composition, source, electron mobility [m²/(V s)]
"Bi0.95Sb0.05 (5.5e+18 carriers per cm³, 0.05 at% Te doped, single-ellipsoid tensor component mu33, along c, 80 K)", experimental, 2.3
"C (P63/mmc, polycrystal, 2e+18 carriers per cm³, graphite, majority electrons, hot pressed and annealed, in the basal plane, Hall, 77 K)", experimental, 5.82
"Si (Fd-3m, diamond, highest reported value, Hall, 300 K)", experimental, 0.14
"Si (Fd-3m, diamond cubic, maximum, lightly doped limit, 300 K)", experimental, 0.143
"InAs (highest observed, 77 K)", experimental, 10
Ge (300 K), experimental, 0.364
"HgSe (F-43m, ZnS type, approximate value, 300 K)", experimental, 2
"Hg0.8Cd0.2Te (2e+15 carriers per cm³, n-type, x approximately 0.2, Hall, 4.2 K)", experimental, 2
"C (P63/mmc, 7e+18 carriers per cm³, graphite, majority electrons, in the basal plane, Hall, 300 K)", experimental, 1.13
Cd3As2 (α), experimental, 2.6
"InSb (film, 3.5e+16 carriers per cm³, n-type, 3 um heteroepitaxial layer on GaAs(100), defective near interface, Hall, 300 K)", experimental, 4
"InP (low field, 298 K)", experimental, 0.54
"Ge (pure, 300 K)", experimental, 0.39
"PbTe (film, n-type epitaxial layer, electron concentration up to 3e16 cm-3, 77 K)", experimental, 3
"PbSe (Fm-3m, NaCl type, 300 K)", experimental, 0.15
InAs (approximate value), experimental, 3
"ZnO (highest observed, 300 K)", experimental, 0.022
"Sn (intrinsic, semiconducting tin, 293 K)", experimental, 0.2
"Na (Hall, 300 K)", experimental, 0.0052
"(Cd0.7Zn0.24Mn0.06)3As2 (4e+18 carriers per cm³, Hall, 4.2 K)", experimental, 1.2
"SiC (1e+17 carriers per cm³, 6H, doping level about 1e17 cm-3, 300 K)", experimental, 0.025
"InSb (from power-law fit to measurements, Hall, 300 K)", experimental, 7.7